Experimental results

## BaO (Fm-3m, halite)
Lab-measured results
bulk modulus: 66.2 GPa

## Pt (fcc)
Lab-measured results
bulk modulus: 278 GPa

## Er (298 K)
Lab-measured results
bulk modulus: 45 GPa

## KMgF3 (Pm-3m, perovskite, adiabatic, 298 K)
Lab-measured results
bulk modulus: 75.6 GPa

## Cs
Lab-measured results
bulk modulus: 2.15 GPa

## Rb (derived from single-crystal elastic constants, 170 K)
Lab-measured results
bulk modulus: 2.7 GPa

## CaF2 (fluorite, isothermal, 295.5 K)
Lab-measured results
bulk modulus: 82.48 GPa

## Fe (α (bcc))
Lab-measured results
bulk modulus: 175.8 GPa

## RuO2 (P42/mnm, rutile)
Lab-measured results
bulk modulus: 270 GPa

## Fe3Al2Si3O12 (almandite, garnet, isothermal, pressure derivative fixed at 5.45, 298 K)
Lab-measured results
bulk modulus: 168 GPa

## NaCl (adiabatic, 596 K)
Lab-measured results
bulk modulus: 21.74 GPa

## Ge (diamond)
Lab-measured results
bulk modulus: 75 GPa

## Fe (P63/mmc, hcp, high-pressure phase, extrapolated to zero pressure from 45-135 GPa data, 298 K)
Lab-measured results
bulk modulus: 129 GPa

## SnO2 (P42/mnm, cassiterite (rutile structure), adiabatic, 298 K)
Lab-measured results
bulk modulus: 212.3 GPa

## EuS (Fm-3m, cubic)
Lab-measured results
bulk modulus: 61 GPa

## BN (amorphous)
Lab-measured results
bulk modulus: 100 GPa

## Sn (approximate)
Lab-measured results
bulk modulus: 51 GPa

## Al
Lab-measured results
bulk modulus: 78.1 GPa

## LiCl (cubic, from single-crystal elastic constants, 295 K)
Lab-measured results
bulk modulus: 31.5 GPa

## AgCl0.391Br0.609 (Fm-3m, rock salt, adiabatic, 298 K)
Lab-measured results
bulk modulus: 40.4 GPa

## Nb (Im-3m, bcc)
Lab-measured results
bulk modulus: 171.8 GPa

## KNiF3 (Pm-3m, perovskite, isothermal, 298 K)
Lab-measured results
bulk modulus: 83.41 GPa

## ThGeO4 (I41/amd, zircon)
Lab-measured results
bulk modulus: 186 GPa

## Ni
Lab-measured results
bulk modulus: 176.5 GPa

## Ir (298 K)
Lab-measured results
bulk modulus: 370.37 GPa

## (Mg0.91Fe0.09)2SiO4 (Fd-3m, ringwoodite, isothermal, converted from adiabatic)
Lab-measured results
bulk modulus: 187 GPa

## MnS2 (powder, hauerite, isothermal)
Lab-measured results
bulk modulus: 76 GPa

## Pd77.5Cu6Si16.5 (amorphous, 298 K)
Lab-measured results
bulk modulus: 175 GPa

## MgSiO3 (enstatite, 300 K)
Lab-measured results
bulk modulus: 108 GPa

## B (R-3m, β-rhombohedral (R-105))
Lab-measured results
bulk modulus: 205 GPa

## Sb
Lab-measured results
bulk modulus: 36.9 GPa

## CaCO3 (R-3c, calcite, adiabatic, Hill average from measured single-crystal stiffnesses, 298 K)
Lab-measured results
bulk modulus: 74.68 GPa